Values from experiment

In0.8Mo6Se6 (M2Mo6X6 type, hexagonal) | experimental | unit cell a = 8.56 Å, c = 4.49 Å
Li1.1PbTi2S5 (orthorhombic) | experimental | unit cell a = 22.92 Å, b = 5.92 Å, c = 35.81 Å
Mn5C2 (monoclinic) | experimental | unit cell a = 11.66 Å, b = 4.57 Å, c = 5.09 Å
Mn(H2PO4)2(H2O)2 (P21/n setting) | experimental | unit cell a = 5.38 Å, b = 10.17 Å, c = 7.32 Å
KBiO3 (Pm-3m, cubic perovskite, high-pressure synthesised) | experimental | unit cell a = 4.23 Å
Zn8P12N24Te2 (cubic) | experimental | unit cell a = 8.3 Å
MgI2 (P-3m1, CdI2 type) | experimental | unit cell c = 6.88 Å
Ca2(SO4)(CO3)(H2O)4 (rapidcreekite) | experimental | unit cell a = 15.49 Å, b = 19.18 Å, c = 6.16 Å
Mg2Nd (Fd-3m, Cu2Mg type) | experimental | unit cell a = 8.67 Å
Y3Al5O12 (Ia-3d, doped with about 1 at.% Nd, approximate) | experimental | unit cell a = 12.01 Å
(PbS)1.12VS2 (monoclinic misfit layer, VS2 sublattice) | experimental | unit cell b = 5.72 Å
Na2Mg4Al30O50 (β‴-Al2O3) | experimental | unit cell a = 5.62 Å, c = 31.8 Å
NiSe (P63/mmc, B8_1) | experimental | unit cell a = 3.65 Å, c = 5.35 Å
SiO2 (β-quartz, high-temperature phase, stable above 573 C) | experimental | unit cell a = 5.02 Å, c = 5.48 Å
Ba2MnGe2O7 (ceramic, tetragonal) | experimental | unit cell a = 8.52 Å, c = 5.53 Å
Eu6MoO12 (Fm-3m, powder, fluorite type, fcc) | experimental | unit cell a = 5.37 Å
Ti (Im-3m, β, bcc, high-temperature phase) | experimental | unit cell a = 3.31 Å
Nb2C (P-3m1, Mo2C type, pseudohexagonal) | experimental | unit cell a = 3.13 Å, c = 4.97 Å
Co1.2Zn0.8TiO4 (Fd-3m, ceramic, spinel) | experimental | unit cell a = 8.45 Å
MoB (tetragonal, low-temperature form) | experimental | unit cell a = 3.11 Å, c = 16.95 Å
NpF6 | experimental | unit cell a = 9.91 Å, b = 8.97 Å, c = 5.21 Å
AuZn (Pm-3m, B2) | experimental | unit cell a = 3.12 Å
KAlSi3O8 (high sanidine) | experimental | unit cell a = 8.62 Å, b = 13.03 Å, c = 7.18 Å
CaCu3Ti4O12 (Im-3, ceramic) | experimental | unit cell a = 7.4 Å
Nd6CdGe2S14 | experimental | unit cell a = 10.15 Å, c = 5.76 Å
CaCO3 (vaterite) | experimental | unit cell a = 4.13 Å
LaF3 (P-3c1, powder, tysonite type) | experimental | unit cell a = 7.19 Å, c = 7.35 Å
Tl2Ba2Ca2Cu3O10 (tetragonal) | experimental | unit cell a = 3.85 Å, c = 35.88 Å
PbSc0.5W0.25Ti0.25O3 (Fm-3m, powder, perovskite, B-site ordered, doubled perovskite cell; temperature not stated (20 K or 290 K)) | experimental | unit cell a = 8.08 Å
FeAl3 (orthorhombic) | experimental | unit cell c = 8.08 Å
CeCo2NiH5.1 (R-3m, PuNi3 type) | experimental | unit cell a = 4.97 Å, c = 32.88 Å
Pd5Sb3 (P63/mmc, Ni2In type, labelled 660 °C) | experimental | unit cell a = 4.45 Å, c = 5.83 Å